Values from experiment

NdAl3(BO3)4 by measurement -> unit cell a = 9.365 Å, c = 7.262 Å
TbNi0.75Ga1.25 (KHg2 type) by measurement -> unit cell a = 7.038 Å, b = 4.328 Å, c = 7.48 Å
Sr8Zn8Ge38 (Pm-3n, type-I clathrate, 298 K) by measurement -> unit cell a = 10.704 Å
TiN by measurement -> unit cell a = 4.23 Å
CuSbS2 (orthorhombic) by measurement -> unit cell a = 6.008 Å, b = 14.456 Å, c = 3.784 Å
La0.8Sr0.2CoO3 (R-3c, polycrystal, rhombohedral perovskite, 298 K) by measurement -> unit cell a = 5.44 Å
ErCo4B (P6/mmm, CeCo4B type, 298 K) by measurement -> unit cell a = 4.979 Å
PuAl4 (UAl4 type) by measurement -> unit cell a = 4.42 Å
TiSe2 (1T) by measurement -> unit cell a = 3.54 Å, c = 6.01 Å
NaBO2 (hexagonal) by measurement -> unit cell a = 11.93 Å, c = 6.46 Å
Cu2CoGeS4 (I-42m, stannite, 300 K) by measurement -> unit cell a = 5.3 Å, c = 10.48 Å
Th2N2S (P-3m1, Ce2O2S type) by measurement -> unit cell a = 4.008 Å, c = 6.92 Å